Reported measurements

Researchers measured AlPO4 (low-cristobalite) and found that its unit cell is a = 7.09 Å, b = 7.09 Å, c = 6.99 Å.